Values from experiment

| composition | effective paramagnetic moment [μB], lab-measured |
|---|---|
| NiSO4(H2O)6 (for Ni) | 3.23 |
| V2O3 (paramagnetic phase, high-temperature susceptibility, for V) | 2.66 |
| PrRu4P12 (Im-3, filled skutterudite, for Pr) | 3.84 |
| PrCo12B6 (R-3m, for Co) | 1.81 |
| K3VF6 (for V, 300 K) | 2.79 |
| Fe(NH3)6Cl2 (high spin, for Fe) | 5.45 |
| Rb2MoOCl5 (for Mo) | 1.69 |
| K4U(NCS)8 (Curie-Weiss fit with large Weiss constant, for U, 95 to 286 K) | 3.26 |
| Sc2FeRu3Rh2B2 (for Fe) | 4 |
| NpIr2 (Fd-3m, cubic Laves phase (MgCu2 type), modified Curie-Weiss fit, bare value before renormalisation, for Np) | 2.02 |
| GdCo0.4Si1.6 (P6/mmm, AlB2 type, for Gd) | 9 |
| YbPd2Sn (Fm-3m, L2_1 (Heusler), for Yb) | 4.34 |
| Er2(SO4)3 (for Er, 293 to 700 K) | 9.53 |
| VBr2 (at the stated temperature, no Weiss correction, for V, 90 K) | 1.82 |
| Ho2Se3 (Fddd, polycrystal, ζ, Sc2S3 type, for Ho) | 10.67 |
| Ni0.6Zn0.4Al2O4 (Fd-3m, spinel, quenched from 1473 K, for Ni) | 3.42 |
| Tb2(SO4)3 (for Tb, 293 to 630 K) | 9.63 |
| K2RuCl6 (room-temperature value, temperature dependent, for Ru, 298 K) | 2.8 |
| Nd2(SO4)3(H2O)8 (for Nd) | 3.67 |
| KRuF6 (for Ru, 295 K) | 3.48 |
| CoCl2 (fit below 400 K, for Co) | 5.33 |
| CrF4 (for Cr) | 3.02 |
| MnSeO3 (Pnma, orthorhombic, distorted perovskite type, for Mn) | 5.9 |
| PuRh2 (Fd-3m, MgCu2 type, for Pu) | 0.88 |